Values from experiment

composition & method & Vickers hardness [kgf/mm²] \\
\hline
PtCo (permanent-magnet alloy, 77 wt% Pt) & experiment & 200 \\
WB (microhardness) & experiment & 3700 \\